Measured properties

Be5B by measurement -> Seebeck coefficient 1.6 μV/K